Experimental results

Task: give the experimental result for Fe0.34W0.66O1.98F1.02 (powder, annealed 45 h at 600 C, disordered).
Answer: Néel temperature 80 K

Task: give the experimental result for Tm (longitudinal amplitude-modulated to paramagnetic transition).
Answer: Néel temperature 58 K